Values from experiment

- CuInSe2 (I-42d, chalcopyrite): density (experimental) 5.89 g/cm³
- PbSO3 (Pnma): density (experimental) 6.468 g/cm³
- KNiF3 (Pm-3m, cubic perovskite, 298 K): density (experimental) 3.986 g/cm³
- (NH4)Al3(SO4)2(OH)6 (R-3m, ammonioalunite, calculated from X-ray cell): density (experimental) 2.58 g/cm³
- LaMnO3 (pseudocubic distorted perovskite, calculated from crystal structure): density (experimental) 6.89 g/cm³
- Be (drawn wire): density (experimental) 1.8 g/cm³
- Ce2S3: density (experimental) 5.18 g/cm³
- K (Im-3m, bcc, 5 K): density (experimental) 0.91 g/cm³